| compound | melting point [°C], lab-measured |
|---|---|
| ZnS | 1850 |
| Re (hcp) | 3150 |
| Ag0.397Pd0.603 | 1395 |
| Pd0.947Ru0.053 (solidus temperature) | 1593 |
| BCl3 | -107 |
| HBO2 (orthorhombic) | 176 |
| ClO3F (solid) | -147 |
| Re (hexagonal) | 3180 |
| CO (solid) | -205.06 |
| ZrI4 | 500 |
| CrCl3 | 1150 |
| RbF | 792 |
| AgI (α) | 558 |
| VOCl3 | -77 |
| AlSb (F-43m, zincblende) | 1060 |
| H2NOH (orthorhombic) | 33.1 |